Values from experiment

composition, source, bulk modulus [GPa]
"(Mg0.2Fe0.8)3Al2Si3O12 (Ia-3d, garnet, isothermal, K0' set to 4.0, 298 K)", measured, 186
Au (approximate value), measured, 170